Measured properties

Rh (293 to 323 K) | measured | linear thermal expansion coefficient 8.1 10⁻⁶/K
BN (F-43m, ceramic, zincblende, technical-grade ceramic, approximate guide value, 293 to 1273 K) | measured | linear thermal expansion coefficient 3.8 10⁻⁶/K
Al6Si2O13 (ceramic, mullite, dense ceramic) | measured | linear thermal expansion coefficient 5 10⁻⁶/K
TiB2 (CVD coating material, 298 K) | measured | linear thermal expansion coefficient 6.6 10⁻⁶/K
C (graphite, pyrolytic graphite, along c, 298 K) | measured | linear thermal expansion coefficient 32 10⁻⁶/K
Gd2SiO5 (monoclinic P, along c) | measured | linear thermal expansion coefficient 6.4 10⁻⁶/K
VO2 (M1, along a, 298 to 334 K) | measured | linear thermal expansion coefficient 12.11 10⁻⁶/K
Al2O3 (ceramic, 99.8% alumina, sintered, not fully dense, 298 to 1273 K) | measured | linear thermal expansion coefficient 8 10⁻⁶/K
Si3N4 (P31c, α, mean over directions, 273 to 1273 K) | measured | linear thermal expansion coefficient 3.64 10⁻⁶/K
Tl (along c, 12 K) | measured | linear thermal expansion coefficient 11 10⁻⁶/K
Ti (P63/mmc, α, mean from 293 K, 293 to 373 K) | measured | linear thermal expansion coefficient 9 10⁻⁶/K
CsI (CsCl type) | measured | linear thermal expansion coefficient 48 10⁻⁶/K